Values from experiment

Mg1.4Fe1.4Sb0.2O4 (Fd-3m, polycrystal, spinel) was studied experimentally, and its Curie temperature equals 520 K. SrFe12O19 (powder, magnetoplumbite) was studied experimentally, and its Curie temperature equals 735 K. Dy (antiferromagnetic to ferromagnetic transition) was studied experimentally, and its Curie temperature equals 87 K. Gd0.8Sc0.2 was studied experimentally, and its Curie temperature equals 212 K. FeRh (ferromagnetic phase stable above the antiferromagnetic-ferromagnetic transition at 328 K) was studied experimentally, and its Curie temperature equals 670 K. Er0.4Pr1.6Co13Mn4 (R-3m, Th2Zn17 type) was studied experimentally, and its Curie temperature equals 586 K. As measured, GdFe3 is found to have a Curie temperature of 725 K. As measured, SmNi2.5Fe1.5B (polycrystal, nominal composition) is found to have a Curie temperature of 550 K.